{"formula": "Xe (fcc, extrapolated to 0 K and zero pressure, for Xe-Xe, 0 K)", "source": "measured", "bond length [Å]": 4.35}
{"formula": "Fe (δ, bcc, high-temperature phase, above 1403 C, for Fe-Fe)", "source": "measured", "bond length [Å]": 2.54}
{"formula": "KH2PO4 (hydrogen-bond donor-acceptor distance, for O-O)", "source": "measured", "bond length [Å]": 2.52}
{"formula": "Lu (P63/mmc, hcp, for Lu-Lu)", "source": "measured", "bond length [Å]": 3.45}
{"formula": "PuO2 (Fm-3m, CaF2 type, for Pu-O)", "source": "measured", "bond length [Å]": 2.336}
{"formula": "YbFe2O4 (R-3m, YbFe2O4 type, for Yb-O)", "source": "measured", "bond length [Å]": 2.241}
{"formula": "Tl3AsS3 (R3m, ellisite, for As-S)", "source": "measured", "bond length [Å]": 2.25}
{"formula": "UOSe (for U-O)", "source": "measured", "bond length [Å]": 2.36}
{"formula": "KPr(SO4)2 (P-1, mean over the PrO8 polyhedron, for Pr-O)", "source": "measured", "bond length [Å]": 2.5}
{"formula": "UO2 (Fm-3m, fluorite, for U-O)", "source": "measured", "bond length [Å]": 2.368}
{"formula": "Br2 (solid, intramolecular bond in solid, for Br-Br, 80 K)", "source": "measured", "bond length [Å]": 2.294}
{"formula": "SiO2 (rutile type, other two of the six M-X bonds, for Si-O)", "source": "measured", "bond length [Å]": 1.808}